- Hg0.89Mn0.11Te (8e+16 carriers per cm³, n-type, as grown, highly compensated, nominal composition, Hall, 77 K): electron mobility (measured) 2400 cm²/(V s)
- ZnO (film, 4e+19 carriers per cm³, Ga-doped, sputtered at 1.8 mTorr): electron mobility (measured) 3.7 cm²/(V s)